Measurements on Cu (fit to low-temperature data, for Cu) yield an activation energy of diffusion of 2.08 eV.
By experiment, one obtains for NiAl2O4 (for Cr) an activation energy of diffusion of 2.2 eV.